Experimental results

- H2O (ice, 73 K): volume thermal expansion coefficient (experimental) 11 10⁻⁶/K